| formula | Knoop hardness [GPa], measured |
|---|---|
| Al2O3 (ceramic, load 137.29 N, 99.5% pure, sintered) | 12.4 |
| C (Fd-3m, (001) face, diamond, type I, 1 kg load, along [110], 298 K) | 81 |
| TiB2 (hexagonal) | 26.5 |
| C (amorphous, film, a-C, as-deposited carbon coating, before ion nitriding) | 10.74 |
| SiC (hexagonal, maximum over indenter orientations and crystal faces) | 29.5 |
| SiC (100 g load, average) | 24 |
| B4C | 29.7 |
| GaAs (F-43m, film, sphalerite, n-type, Te-doped laser active layer) | 6.4 |
| Ni3Al (polycrystal, 0.98 N load, polished, single-phase annealed sheet, 12.4 wt% Al, 0.06 wt% B) | 2.37 |
| SiC ((0001) face, α, 100 gf load) | 29.5 |
| Si ((111) face, unimplanted, load 0.098 N) | 7.49 |
| Zn (P63/mmc, hcp, minimum over indenter orientations and crystal faces) | 0.15 |
| GaAs | 7.5 |
| C (Fd-3m, diamond, approximate, varies with orientation, microstructure and purity) | 78.5 |
| TiB2 (ceramic, 100 g load, commercial hot pressed, 99+% dense) | 33.6 |
| SiO2 (polycrystal, quartz, load 0.981 N, before irradiation) | 7.85 |